Values from experiment

Experiment gives SiO2 (α-quartz, left-handed; sign reversed for right-handed) a piezoelectric coefficient d14 of 0.73 pC/N. Experiments find that CdTe (F-43m, zincblende) has a piezoelectric coefficient d14 of 1.68 pC/N. Experiments find that AlPO4 (berlinite) has a piezoelectric coefficient d14 of 2.2 pC/N. Experiment gives NaBrO3 (cubic, 298 K) a piezoelectric coefficient d14 of 2.44 pC/N.